## ZnS (at 589 nm, α, in the basal plane)
Experimental results
refractive index: 2.4

## Al2O3 (sapphire, nominal value for 0.25-6 um passband)
Experimental results
refractive index: 1.7

## Cs4Ca(VO3)6(H2O)2 (at 589 nm, orthorhombic, middle principal value)
Experimental results
refractive index: 1.7

## SiC (P63mc, at 589 nm, 6H, along c)
Experimental results
refractive index: 2.7

## ZnTe (at 1000 nm)
Experimental results
refractive index: 2.8

## K2U6O19(H2O)11 (Pnnm, at 589 nm, compreignacite, middle principal value)
Experimental results
refractive index: 1.8

## Au (at 459.2 nm)
Experimental results
refractive index: 1.4

## Rb2Zn(SO4)2(H2O)6 (at 589 nm, Tutton's salt, least principal value)
Experimental results
refractive index: 1.5

## Ca2P2O7 (at 589 nm, greatest principal value, 298 K)
Experimental results
refractive index: 1.6

## CsI (at 405 nm, CO3-doped scintillator)
Experimental results
refractive index: 1.8

## Na2Si2O5 (P21/c, at 589 nm, natrosilite, greatest principal value)
Experimental results
refractive index: 1.5

## CaMgSi2O6 (C2/c, at 589 nm, diopside, least principal value)
Experimental results
refractive index: 1.7

## MgTiO3 (R-3, at 589 nm, geikielite, greatest principal value)
Experimental results
refractive index: 2.3

## Al2(PO4)F2(OH)(H2O)7 (Fddd, at 589 nm, fluellite, natural, Stenna Gwyn, greatest principal value)
Experimental results
refractive index: 1.5

## Al6Si2O13 (at 589 nm, mullite, least principal value)
Experimental results
refractive index: 1.6

## Fe2(SO4)2(OH)2(H2O)3 (at 589 nm, metahohmannite, middle principal value)
Experimental results
refractive index: 1.7